As measured, Sc2(WO4)3 (Pbcn) is found to have a density of 4440 kg/m³. As measured, SiO2 (amorphous, fused silica glass, 300 K) is found to have a density of 2220 kg/m³.